{"formula": "Pb(Zn0.0667Nb0.1333Zr0.4Ti0.4)O3 (ceramic, tetragonal perovskite, doped with 0.2 wt% CoCO3)", "source": "measured", "unit cell": "a = 4 Å, c = 4.04 Å"}
{"formula": "Fe2.779Cr0.231Al0.495Si0.495 (Fm-3m, powder, DO3, 298 K)", "source": "measured", "unit cell": "a = 5.72 Å"}
{"formula": "NiO (bunsenite, cubic NaCl type, 50.0 at.% O, prepared at 1100 C)", "source": "measured", "unit cell": "a = 4.17 Å"}
{"formula": "Cr1.2Pt2.8 (Pm-3m, Cu3Au type)", "source": "measured", "unit cell": "a = 3.87 Å"}
{"formula": "ZnO (P63mc, film, wurtzite, strained sputtered film on Si)", "source": "measured", "unit cell": "a = 3.23 Å"}
{"formula": "Nb3Sb (Pm-3n, β-W)", "source": "measured", "unit cell": "a = 5.26 Å"}
{"formula": "CeAl (CeAl type, oC16)", "source": "measured", "unit cell": "a = 9.27 Å, b = 7.68 Å, c = 5.76 Å"}
{"formula": "Ba3Al3P5 (rhombohedral, 200 K)", "source": "measured", "unit cell": "a = 14.59 Å, c = 28.99 Å"}
{"formula": "LaHg6 (orthorhombic)", "source": "measured", "unit cell": "a = 9.76 Å, b = 28.86 Å, c = 5 Å"}
{"formula": "CuGd (Pm-3m, CsCl type, 298 K)", "source": "measured", "unit cell": "a = 3.5 Å"}
{"formula": "NiAsS (F1 type, cubic)", "source": "measured", "unit cell": "a = 5.69 Å"}
{"formula": "ZnGa2Te4 (defect chalcopyrite (uncertain), 298 K)", "source": "measured", "unit cell": "a = 5.94 Å, c = 11.87 Å"}
{"formula": "NH4Sc(SO4)2 (P321, powder, trigonal, anhydrous alum type)", "source": "measured", "unit cell": "c = 8.27 Å"}
{"formula": "CuLi(PO3)3", "source": "measured", "unit cell": "a = 8.2 Å, b = 8.61 Å, c = 8.7 Å"}
{"formula": "PbO (β (yellow, massicot))", "source": "measured", "unit cell": "b = 5.48 Å"}
{"formula": "BiSCl (298 K)", "source": "measured", "unit cell": "a = 7.7 Å, c = 4 Å"}